Reported measurements

formula	linear thermal expansion coefficient (experimental) [10⁻⁶/K]
Ru (along c, 600 K)	10.4
Fe (bcc, 298 K)	11.4
Fe (α, 298 to 773 K)	14.3
InSb (100 K)	2.8
U (orthorhombic, along a)	25.3
Be (along c, 100 K)	0.66
ThO2 (ceramic, typical value, 293 to 1273 K)	9.3
Mg2Ge (Fm-3m, antifluorite, 300 K)	15